compound	formation enthalpy (experimental) [kJ/mol]
KOH (crII, 298.15 K)	-424.58
TiBr2 (P-3m1, CdI2 type)	-398
CdS (298 K)	-149
Li3PO4 (298.15 K)	-2095.8
MnSiO3 (rhodonite, 298 K)	-1320.9
CuCl2 (298 K)	-222.1
As2O3 (claudetite, 298.15 K)	-664
NH4NO3 (ammonia-niter, 298 K)	-365.6